HgBa2CuO4 (Hg-1201, optimally doped) by measurement -> superconducting temperature 95.6 K
NbC (cubic, high density pressed powder, heated to 2600 C) by measurement -> superconducting temperature 12 K
K3Ba3C60 (Im-3, bcc) by measurement -> superconducting temperature 5.4 K
Tl2Ba2Ca3Cu4O12 (polycrystal) by measurement -> superconducting temperature 110 K
Nb0.752Al0.248 (Pm-3n, A15, annealed, 50% of transition) by measurement -> superconducting temperature 18.5 K
Cu1.4Mo6Se8 (read from a figure) by measurement -> superconducting temperature 5.9 K
Tc (hcp) by measurement -> superconducting temperature 8.22 K
SrTiO3 (perovskite, approximate, degenerate semiconductor, depends on carrier concentration) by measurement -> superconducting temperature 0.3 K
Ti70Nb15Si15 (amorphous, before cold rolling) by measurement -> superconducting temperature 4.6 K
CuS (covellite, approximate) by measurement -> superconducting temperature 1.6 K
Nb3Sn (Pm-3n, film, A15, before ion irradiation) by measurement -> superconducting temperature 18.2 K
TlBa2Ca4Cu5O13 (Tl1245, oxygen-deficient) by measurement -> superconducting temperature 105 K
Sn0.6Eu0.6Mo6S8 (Chevrel phase, half the Sn replaced by Eu) by measurement -> superconducting temperature 10.2 K
Ti0.5V0.5 (β, homogenized and quenched from 1200 C) by measurement -> superconducting temperature 7.3 K
Bi2Sr2CaCu2O8.099 (film, 1.3e+21 carriers per cm³, underdoped, broad transition; oxygen content inferred from Tc) by measurement -> superconducting temperature 61.5 K
Zn (polycrystal, transition midpoint, EPT-76 scale) by measurement -> superconducting temperature 0.85022 K